Values from experiment

compound, source, resistivity [μΩ cm]
"K (electrical conductivity, 300 K)", experimental, 7.14
TiSi2, experimental, 13